Researchers measured ZrMn2H3 (P63/mmc, C14, for H, 160 to 400 K) and found that its activation energy of diffusion is 150 meV. Researchers measured LiFePO4 (olivine, for Li) and found that its activation energy of diffusion is 590 meV.